According to lab measurements, TlCu7Se4 (at 580 nm, crookesite, R1, natural mineral, polished section) has a reflectance of 32 %.

According to lab measurements, PbTe (at 586 nm, altaite, natural mineral, mean of many grains) has a reflectance of 63 %.